Experimental results

| compound | unit cell, lab-measured |
|---|---|
| Hf5Si3 (P63/mcm, Mn5Si3 type) | a = 7.89 Å, c = 5.55 Å |
| ThB66 (cubic) | a = 23.46 Å |
| ZnPb10(SO4)6(SiO4)2(OH)2 (raygrantite, triclinic) | a = 9.32 Å, b = 11.2 Å, c = 10.83 Å |
| Gd2C3 (I-43d, Pu2C3 type, cubic) | a = 8.32 Å |
| SrC2 (C11, face-centred tetragonal cell) | a = 5.81 Å, c = 6.68 Å |
| HgSn15 (orthorhombic, approximate composition) | a = 3.2 Å, b = 5.55 Å, c = 2.98 Å |
| ZnSe (P63mc, wurtzite, metastable phase, 298 K) | a = 4 Å |
| InBO3 (R-3c, G0_1 (calcite type)) | a = 4.78 Å, c = 15.49 Å |
| YbB2 (hexagonal) | a = 3.25 Å, c = 3.73 Å |
| LaAu0.85Ga3.15 (I4/mmm, Al4Ba type) | a = 4.38 Å, c = 10.63 Å |
| BaMnF4 (powder, orthorhombic, setting A2_1am) | a = 5.99 Å, b = 15.08 Å, c = 4.22 Å |
| GdAlO3 (GdFeO3 type) | a = 5.25 Å, b = 5.3 Å, c = 7.45 Å |
| Na2PO3F (β) | a = 5.42 Å, b = 6.93 Å, c = 19.08 Å |
| (UO2)Nb3O8 | a = 7.38 Å, b = 12.78 Å, c = 15.96 Å |
| FeSe (P63/mmc, NiAs type) | a = 3.64 Å, c = 5.96 Å |
| Hg2Cl2 (β) | a = 4.48 Å, c = 10.91 Å |
| ZnI2 (tetragonal, third form) | c = 11.8 Å |
| KAlSi3O8 (triclinic, intermediate structural state (gamma 89.39 deg), K-exchanged synthetic albite) | a = 8.61 Å, b = 13.01 Å, c = 7.2 Å |
| LiFePO4 (powder, olivine, Li:Fe 1.05, with Li3PO4 second phase) | a = 10.33 Å, b = 6.01 Å, c = 4.69 Å |
| U (orthorhombic) | a = 2.85 Å, b = 5.86 Å, c = 4.95 Å |
| ZnGa2Se4 (tetragonal) | a = 5.49 Å |
| Ga2S3 (F-43m, α, sphalerite, low-temperature) | a = 5.18 Å |
| K2Hg3S4 (orthorhombic) | a = 10.56 Å, b = 6.53 Å, c = 13.71 Å |
| LiAlSi2O6 (powder, β-spodumene) | c = 9.16 Å |